Values from experiment

Experiments find that Ti (dilute, for Ni) has an activation energy of diffusion of 137 kJ/mol. Experiment gives Fe (polycrystal, for Fe, 1258 to 1578 K) an activation energy of diffusion of 278.7 kJ/mol.